Reported measurements

According to lab measurements, Ge (Fd-3m, diamond) has a Knoop hardness of 9.9 GPa.